Values from experiment

According to lab measurements, LiTi2O4 (Fd-3m, spinel, arc-melted multiphase sample) has a superconducting temperature of 11 K. In the laboratory, Nb (zero magnetic field) shows a superconducting temperature of 9.26 K. In the laboratory, YBa2Cu3O7 (film, zero resistance, as-deposited film on MgO) shows a superconducting temperature of 86 K. According to lab measurements, YBa2Cu3O7 (ceramic, onset, mean of 7 samples, 134Ba-enriched) has a superconducting temperature of 94.28 K. In the laboratory, Mo0.6Tc0.4 shows a superconducting temperature of 12.8 K. According to lab measurements, V2Zr (cubic) has a superconducting temperature of 8.7 K. According to lab measurements, TbMo6Se8 (hR15) has a superconducting temperature of 5.7 K. In the laboratory, (MoReRu)0.222(PdPt)0.167 (P63/mmc, hcp) shows a superconducting temperature of 1.6 K. In the laboratory, La70Cu30 (amorphous, liquid-quenched metallic glass) shows a superconducting temperature of 3.5 K. According to lab measurements, Al has a superconducting temperature of 1.19 K. In the laboratory, YBa2Cu3O7 (orthorhombic) shows a superconducting temperature of 92 K. In the laboratory, NaAlSi0.67Ge0.33 (P4/nmm, anti-PbFCl type) shows a superconducting temperature of 5.6 K.